Task: give the experimental result for Al (99.996% purity, 293 to 373 K).
Answer: linear thermal expansion coefficient 24 10⁻⁶/K

Task: give the experimental result for Si3N4 (ceramic, hot pressed, 294 to 1255 K).
Answer: linear thermal expansion coefficient 2.5 10⁻⁶/K

Task: give the experimental result for ZnFe2O4 (298 to 1273 K).
Answer: linear thermal expansion coefficient 9.8 10⁻⁶/K

Task: give the experimental result for ThGeO4 (I41/amd, β, zircon, along c, 293 to 1293 K).
Answer: linear thermal expansion coefficient 5 10⁻⁶/K

Q: What linear thermal expansion coefficient has been measured for ThSiO4 (α, tetragonal, along a, 573 K)?
A: 3 10⁻⁶/K.

Q: What linear thermal expansion coefficient has been measured for Al2O3 (hexagonal, along c)?
A: 5.3 10⁻⁶/K.

Task: give the experimental result for Si3N4 (ceramic, hot-pressed).
Answer: linear thermal expansion coefficient 2.5 10⁻⁶/K

Q: What linear thermal expansion coefficient has been measured for Mg3Al2Si3O12 (Ia-3d, garnet, synthetic, 298 to 973 K)?
A: 10 10⁻⁶/K.

Q: What linear thermal expansion coefficient has been measured for Al (Fm-3m, fcc, 99.5% purity, 293 to 373 K)?
A: 24 10⁻⁶/K.

Q: What linear thermal expansion coefficient has been measured for Al2O3 (ceramic, alumina ceramic)?
A: 7.2 10⁻⁶/K.

Task: give the experimental result for Yb (8 K).
Answer: linear thermal expansion coefficient 0.65 10⁻⁶/K

Q: What linear thermal expansion coefficient has been measured for Co3Si (293 to 793 K)?
A: 13 10⁻⁶/K.

Task: give the experimental result for Sn (I41/amd, β, 273 K).
Answer: linear thermal expansion coefficient 20 10⁻⁶/K

Q: What linear thermal expansion coefficient has been measured for GaN (along c, 600 K)?
A: 4.4 10⁻⁶/K.

Q: What linear thermal expansion coefficient has been measured for AlN (293 to 473 K)?
A: 4.2 10⁻⁶/K.

Task: give the experimental result for CaO.
Answer: linear thermal expansion coefficient 14 10⁻⁶/K

Task: give the experimental result for ZrC0.70 (298 to 1273 K).
Answer: linear thermal expansion coefficient 7.4 10⁻⁶/K

Task: give the experimental result for Os (hexagonal, 298 K).
Answer: linear thermal expansion coefficient 5 10⁻⁶/K

Q: What linear thermal expansion coefficient has been measured for CaMgSi2O6 (diopside, along a)?
A: 8 10⁻⁶/K.

Q: What linear thermal expansion coefficient has been measured for LaAlO3 (rhombohedral perovskite, approximate value)?
A: 10 10⁻⁶/K.

Q: What linear thermal expansion coefficient has been measured for BaB2O4 (β, in the basal plane, 298 to 1173 K)?
A: 4 10⁻⁶/K.

Task: give the experimental result for TiO2 (P42/mnm, ceramic, rutile, commercial ceramic).
Answer: linear thermal expansion coefficient 8.3 10⁻⁶/K

Q: What linear thermal expansion coefficient has been measured for LaTi2Al9O19 (1673 K)?
A: 11 10⁻⁶/K.

Q: What linear thermal expansion coefficient has been measured for BeO (ceramic, nominally 99.5% pure, 298 to 773 K)?
A: 7.7 10⁻⁶/K.